Measured properties

[measured] Ag (for Ne, 1073 to 1213 K): diffusion prefactor D0 = 2.5 cm²/s
[measured] W (Im-3m, bcc, for N): diffusion prefactor D0 = 0.0024 cm²/s
[measured] Fe0.82V0.18 (polycrystal, paramagnetic, for Fe, 1153 to 1473 K): diffusion prefactor D0 = 7 cm²/s
[measured] Ti (beta, iodide Ti, for Fe, 1198 to 1473 K): diffusion prefactor D0 = 0.0078 cm²/s
[measured] Al (for Sb, 721 to 893 K): diffusion prefactor D0 = 0.09 cm²/s
[measured] Zr (Im-3m, polycrystal, β, higher-energy term of two listed, for Ce, 1153 to 1873 K): diffusion prefactor D0 = 42.17 cm²/s
[measured] Si (for P): diffusion prefactor D0 = 3.85 cm²/s
[measured] Ag (for Ag): diffusion prefactor D0 = 0.72 cm²/s
[measured] Ti (polycrystal, β, low-energy term of two-exponential fit, for Mn, 1203 to 1923 K): diffusion prefactor D0 = 0.0076 cm²/s
[measured] Sn (body-centred tetragonal, for Ag, in the basal plane, 403 to 503 K): diffusion prefactor D0 = 0.18 cm²/s
[measured] GaAs (for S): diffusion prefactor D0 = 2e-05 cm²/s
[measured] KCl (for Cu, 620 to 920 K): diffusion prefactor D0 = 10.6 cm²/s
[measured] Al0.9077Zn0.0923 (polycrystal, for Zn, 633 to 848 K): diffusion prefactor D0 = 0.2 cm²/s
[measured] Ni0.789Co0.211 (for Ni, 1439 to 1683 K): diffusion prefactor D0 = 0.45 cm²/s
[measured] Co0.92Ni0.08 (for Co): diffusion prefactor D0 = 124 cm²/s
[measured] Ti (polycrystal, β, second term (A2) of two-exponential fit, for Mn, 1203 to 1923 K): diffusion prefactor D0 = 0.0061 cm²/s
[measured] Ge (for He): diffusion prefactor D0 = 0.0065 cm²/s
[measured] Hf (β, for O, 2088 to 2403 K): diffusion prefactor D0 = 0.32 cm²/s
[measured] Ti (Im-3m, β, above about 1200 C, for Ta): diffusion prefactor D0 = 50 cm²/s
[measured] NaCl (for Na): diffusion prefactor D0 = 32 cm²/s
[measured] CsI (for Tl, 713 to 843 K): diffusion prefactor D0 = 0.09 cm²/s
[measured] Zr (α, for Nb, 1000 to 1100 K): diffusion prefactor D0 = 0.19 cm²/s
[measured] Ag (for Ni, 1021 to 1224 K): diffusion prefactor D0 = 22 cm²/s
[measured] Ag0.869Cd0.131 (for Cd, 795 to 1140 K): diffusion prefactor D0 = 0.218 cm²/s